Reported measurements

Q: What refractive index has been measured for AlOOH (at 589 nm, diaspore, average over directions)?
A: 1.7.

Task: give the experimental result for K2CuCl4(H2O)2 (P42/mnm, at 589 nm, mitscherlichite, along c).
Answer: refractive index 1.6

Q: What refractive index has been measured for LiNaZrSi6O15 (at 589 nm, zektzerite, greatest principal value)?
A: 1.6.

Q: What refractive index has been measured for Tl2Mg(SeO4)2(H2O)6 (at 589 nm, greatest principal value)?
A: 1.6.

Task: give the experimental result for Yb0.08Y0.92Al3(BO3)4 (at 656.28 nm, 8 at.% Yb on Y site, in the basal plane).
Answer: refractive index 1.8

Task: give the experimental result for Fe3(SO4)4(H2O)14 (at 589 nm, least principal value).
Answer: refractive index 1.5

Task: give the experimental result for Al(UO2)3(PO4)2(OH)3 (at 589 nm, upalite, greatest principal value).
Answer: refractive index 1.7

Task: give the experimental result for ZrSiO4 (at 589 nm, zircon, high (crystalline) type, greatest principal value).
Answer: refractive index 2

Task: give the experimental result for SiO2 (amorphous, at 3706.7 nm, 293 K).
Answer: refractive index 1.4

Q: What refractive index has been measured for PbS (at 124 nm)?
A: 0.88.

Task: give the experimental result for CaAl(OH)2(PO4)(H2O) (at 589 nm, foggite, least principal value).
Answer: refractive index 1.6

Task: give the experimental result for GaAs (infrared).
Answer: refractive index 3.3

Task: give the experimental result for Ba2NaNb5O15 (in the basal plane, 298 K).
Answer: refractive index 2.3

Task: give the experimental result for ZnS (at 10000 nm).
Answer: refractive index 2.2

Task: give the experimental result for GaP (at 826.6 nm).
Answer: refractive index 3.2

Q: What refractive index has been measured for CaF2 (at 546.1 nm, fluorite, relative to air, 293 K)?
A: 1.4.

Task: give the experimental result for H2O (at 410 nm, ice).
Answer: refractive index 1.3

Task: give the experimental result for KBr (at 656.3 nm).
Answer: refractive index 1.6

Task: give the experimental result for Be3Al2Si6O18 (at 589 nm, beryl, purest synthetic, low alkali, greatest principal value).
Answer: refractive index 1.6

Q: What refractive index has been measured for CdTe (at 1100 nm, 298 K)?
A: 2.8.

Task: give the experimental result for CaMgSi2O6 (at 589 nm, diopside, greatest principal value).
Answer: refractive index 1.7

Q: What refractive index has been measured for P (at 589 nm, isotropic form)?
A: 2.1.

Task: give the experimental result for MgSiO3 (at 589 nm, clinoenstatite, middle principal value).
Answer: refractive index 1.7

Q: What refractive index has been measured for Al2(SO4)2(OH)2(H2O)9 (at 589 nm, lapparentite, natural, minor Na and Mg, greatest principal value)?
A: 1.5.

Task: give the experimental result for SiO2 (quartz, coloured by Fe or Al impurity).
Answer: refractive index 1.6

Task: give the experimental result for CaF2 (at 3000 nm, 298 K).
Answer: refractive index 1.4

Task: give the experimental result for Be3Al2Si6O18 (beryl, emerald, green light, in the basal plane).
Answer: refractive index 1.6

Q: What refractive index has been measured for GaAs (zinc blende)?
A: 3.2.

Q: What refractive index has been measured for NaGdF4 (P-6, hexagonal, along c)?
A: 1.5.

Task: give the experimental result for Ca5Si6O16(OH)2 (at 589 nm, 9 Å tobermorite (riversideite), orthorhombic, least principal value).
Answer: refractive index 1.6

Task: give the experimental result for KBr (at 1768 nm).
Answer: refractive index 1.5

Q: What refractive index has been measured for CaSO4 (anhydrite, red light, least principal value)?
A: 1.6.